Laboratory data

## Cu1.75S (anilite)
Measured results
unit cell: a = 7.89 Å, b = 7.84 Å, c = 11.01 Å

## U (β)
Measured results
unit cell: a = 10.763 Å, c = 5.652 Å

## HoH3 (hexagonal)
Measured results
unit cell: a = 3.642 Å, c = 6.56 Å

## Ta2B (tetragonal)
Measured results
unit cell: c = 4.864 Å

## CaBa6Al4Sb9 (orthorhombic)
Measured results
unit cell: a = 10.767 Å, b = 17.938 Å, c = 7.098 Å

## Cd0.035Mn0.965Se (Fm-3m, NaCl type, CdSe solubility limit at 500 C)
Measured results
unit cell: a = 5.469 Å

## Pb2TeO5 (monoclinic)
Measured results
unit cell: a = 13.099 Å, b = 5.714 Å, c = 7.52 Å

## Ge (P43212, γ-Ge, tetragonal, metastable, decompressed from β-Ge)
Measured results
unit cell: a = 5.93 Å, c = 6.98 Å

## Li4CdSn2S7 (monoclinic)
Measured results
unit cell: a = 17.443 Å, b = 6.935 Å, c = 10.327 Å

## K0.57Cd0.742PS3(H2O)1.2
Measured results
unit cell: a = 6.722 Å, b = 10.334 Å, c = 10.024 Å

## Mn2N (hexagonal)
Measured results
unit cell: c = 4.52 Å

## (NH4)7Mo3Cl13(H2O) (powder, tetragonal cell)
Measured results
unit cell: a = 17.16 Å, c = 14 Å

## Zr6Co8Be15 (Fm-3m, G phase, Mg6Cu16Si7 type)
Measured results
unit cell: a = 11.1 Å

## CoCl2(H2O)2 (5 K)
Measured results
unit cell: a = 7.206 Å, b = 8.498 Å

## Mg2Gd (Fd-3m, Cu2Mg type)
Measured results
unit cell: a = 8.575 Å

## Y6Si2.5S14 (hexagonal)
Measured results
unit cell: a = 9.75 Å, c = 5.7 Å